Experimental results

PrBa2Cu4O8 (ceramic, orthorhombic Cu-2212C type, Pr ordering, tentative, slightly oxygen deficient, traces of impurity phases, for Pr) | experimental | Néel temperature 18 K